Reported measurements

As measured, TiC (298 K) is found to have a Vickers hardness of 2900 kgf/mm².
Cr (high purity, annealed) was studied experimentally, and its Vickers hardness equals 200 kgf/mm².
As measured, Pt0.958Zr0.042 (2 wt% solute, solution-treated and water-quenched) is found to have a Vickers hardness of 223 kgf/mm².
NaCl (pure, microhardness) was studied experimentally, and its Vickers hardness equals 26 kgf/mm².
Cr2N (hexagonal) was studied experimentally, and its Vickers hardness equals 2200 kgf/mm².
W2C (approximate) was studied experimentally, and its Vickers hardness equals 3000 kgf/mm².
As measured, SiO2 (amorphous, silica glass) is found to have a Vickers hardness of 710 kgf/mm².
As measured, Ta (polycrystal, commercially pure, electron-beam melted) is found to have a Vickers hardness of 110 kgf/mm².
As measured, Zr(Fe0.625Cr0.375)2 (polycrystal, hexagonal ZrCr2 type, phase in electron-beam-heated diffusion layer, approximate composition) is found to have a Vickers hardness of 1050 kgf/mm².
As measured, Sn (film, electrodeposited) is found to have a Vickers hardness of 4 kgf/mm².
As measured, Rh is found to have a Vickers hardness of 130 kgf/mm².
As measured, Os (polycrystal, arc-melted button) is found to have a Vickers hardness of 400 kgf/mm².
As measured, Ce (fcc) is found to have a Vickers hardness of 24 kgf/mm².
As measured, Pt0.908Ru0.092 (polycrystal, annealed, typical value, composition converted from wt%) is found to have a Vickers hardness of 130 kgf/mm².
CoCrFeNi (polycrystal, arc-melted) was studied experimentally, and its Vickers hardness equals 136 kgf/mm².
Nb (polycrystal, arc-melted, recrystallised at 1200 C, 99.9% pure) was studied experimentally, and its Vickers hardness equals 115 kgf/mm².
As measured, Pt2FeCu (tulameenite, 50 g load, average, natural grains) is found to have a Vickers hardness of 442 kgf/mm².
As measured, FeAsS (arsenopyrite, 100 g load) is found to have a Vickers hardness of 1081 kgf/mm².
Tm was studied experimentally, and its Vickers hardness equals 48 kgf/mm².
As measured, WC ((1-100) face, hexagonal) is found to have a Vickers hardness of 1080 kgf/mm².
Si3N4 (ceramic, hot-pressed) was studied experimentally, and its Vickers hardness equals 2000 kgf/mm².
Er (hcp) was studied experimentally, and its Vickers hardness equals 70 kgf/mm².
As measured, ZrB2 is found to have a Vickers hardness of 2300 kgf/mm².
AlN (ceramic, 298 K) was studied experimentally, and its Vickers hardness equals 1400 kgf/mm².
As measured, CaWO4 (scheelite, natural mineral, mean of reported values) is found to have a Vickers hardness of 361 kgf/mm².
TiB2 was studied experimentally, and its Vickers hardness equals 3310 kgf/mm².
Fe (soft condition) was studied experimentally, and its Vickers hardness equals 90 kgf/mm².
Pt (polycrystal, 99.999% pure wire, approximate) was studied experimentally, and its Vickers hardness equals 40 kgf/mm².
Tb (P63/mmc, polycrystal, alpha, hcp) was studied experimentally, and its Vickers hardness equals 38 kgf/mm².
TiN (film, reactively sputtered, -200 V substrate bias, 50 gf load, 298 K) was studied experimentally, and its Vickers hardness equals 3110 kgf/mm².
C (diamond, synthetic diamond) was studied experimentally, and its Vickers hardness equals 7000 kgf/mm².
Mo0.9636Os0.0364 (77 K) was studied experimentally, and its Vickers hardness equals 414 kgf/mm².